composition & method & heat capacity [J/(mol K)] \\
\hline
Al2Si2O5(OH)4 (dickite, 298.15 K) & experiment & 239.79 \\
HgO & experiment & 44.4 \\